Laboratory data

compound	exciton binding energy (experimental) [meV]
ZnO (P63mc, wurtzite, 1s state)	60